Laboratory data

Task: give the experimental result for Li3PuO4 (tetragonal).
Answer: unit cell a = 4.464 Å, c = 8.367 Å

Task: give the experimental result for DyBr3 (R-3, trigonal).
Answer: unit cell a = 7.108 Å, c = 19.15 Å

Q: What unit cell has been measured for Fe2B (I4/mcm, film, boride layer on iron, 40 um depth)?
A: a = 5.11 Å.

Q: What unit cell has been measured for Bi2O3 (Fm-3m, δ, high-temperature phase)?
A: a = 5.525 Å.

Task: give the experimental result for K2H2P2O7.
Answer: unit cell a = 7.001 Å, b = 8.918 Å, c = 6.576 Å

Task: give the experimental result for SrFe12O19 (P63/mmc, magnetoplumbite (M-type), 298 K).
Answer: unit cell a = 5.88 Å, c = 23.07 Å

Task: give the experimental result for Zr0.88Ca0.12O1.88 (Fm-3m, fluorite, 12 mol% CaO, quenched from 1400 C).
Answer: unit cell a = 5.125 Å

Q: What unit cell has been measured for SrFe12O19?
A: a = 5.885 Å.

Task: give the experimental result for Fe2C (η, orthorhombic).
Answer: unit cell a = 4.704 Å, b = 4.319 Å, c = 2.831 Å

Q: What unit cell has been measured for CsFe2F6 (orthorhombic pyrochlore)?
A: a = 7.22 Å, b = 7.46 Å, c = 10.38 Å.

Q: What unit cell has been measured for V0.5Ti0.4Mo0.1 (β, bcc)?
A: a = 3.138 Å.

Q: What unit cell has been measured for Zn(NH3)2(NH2)Br (P21/n setting, 100 K)?
A: a = 7.606 Å, b = 5.977 Å, c = 12.572 Å.

Task: give the experimental result for CaAl4O7 (grossite).
Answer: unit cell a = 12.866 Å, b = 8.879 Å, c = 5.44 Å

Task: give the experimental result for Ba3FeTi2O9 (P63/mmc, hexagonal BaTiO3 type).
Answer: unit cell a = 5.74 Å, c = 14.1 Å

Q: What unit cell has been measured for Gd3Sc2Ga3O12 (Ia-3d, powder, garnet)?
A: a = 12.554 Å.

Q: What unit cell has been measured for Pr2O(CO3)2(H2O)2 (orthorhombic)?
A: a = 8.16 Å, b = 8.6 Å, c = 7.43 Å.